Measured properties

MgLiSb | lab-measured | unit cell a = 6.61 Å
Mg24Y5 (I-43m, β bcc, precipitate in Mg alloy) | lab-measured | unit cell a = 11.3 Å
Ba2SnO4 (I4/mmm, K2MgF4 type) | lab-measured | unit cell a = 4.14 Å, c = 13.29 Å
CaTeO2(CO3) (mroseite) | lab-measured | unit cell a = 6.99 Å, b = 11.2 Å, c = 10.57 Å
Bi2S3 (orthorhombic) | lab-measured | unit cell a = 11.32 Å, b = 3.97 Å, c = 11.18 Å
Mg(PO3OH)(H2O)3 (newberyite) | lab-measured | unit cell a = 10.2 Å, c = 10.02 Å
Te2(PO4)2O | lab-measured | unit cell a = 5.38 Å, b = 13.7 Å, c = 9.59 Å
Ba (Im-3m, bcc) | lab-measured | unit cell a = 5.05 Å
Nb2N (P63mc, hexagonal) | lab-measured | unit cell a = 3.06 Å, c = 5 Å
Ni5P2 (Ni5P2 LT, annealed at 850 C, multiphase sample) | lab-measured | unit cell a = 6.62 Å, c = 12.3 Å
C60 (polycrystal, 3D-polymerized body-centred orthorhombic, phase C, quenched from 13 GPa, 670 K) | lab-measured | unit cell a = 8.73 Å, b = 9.16 Å, c = 12.94 Å
Sn17Zn7P22Br8 (Pm-3n, type I clathrate) | lab-measured | unit cell a = 10.73 Å
Fe2Ge (P63/mmc, B8_2) | lab-measured | unit cell a = 4.06 Å, c = 5.04 Å
Th3N4 (R-3m) | lab-measured | unit cell a = 3.88 Å, c = 27.39 Å
CaTiO3 (perovskite, monoclinic cell) | lab-measured | unit cell a = 7.65 Å, b = 7.65 Å, c = 7.65 Å
YBa2Cu3O6.72 (orthorhombic 123) | lab-measured | unit cell a = 3.82 Å, b = 3.89 Å, c = 11.66 Å
GdSi2 (orthorhombic, LaSi2 type) | lab-measured | unit cell a = 4.09 Å, b = 4.01 Å, c = 13.43 Å
BaFe12O19 (film, M-type hexaferrite, 298 K) | lab-measured | unit cell a = 5.89 Å
Si2Te3 (P-31c, trigonal) | lab-measured | unit cell a = 7.43 Å, c = 13.48 Å
K4CaU3O12 (Im-3m, B-site ordered perovskite) | lab-measured | unit cell a = 8.48 Å
Pa2O5 (cubic) | lab-measured | unit cell a = 5.45 Å
TiB2 (hexagonal) | lab-measured | unit cell a = 3.03 Å
CuGaSe2 (I-42d, chalcopyrite) | lab-measured | unit cell a = 5.6 Å
Sr2ScO3CoAs (powder) | lab-measured | unit cell a = 4.05 Å, c = 15.56 Å